SiO2 (amorphous, film, approximate value) by measurement -> electron affinity 0.95 eV
CaO (approximate) by measurement -> electron affinity 0.8 eV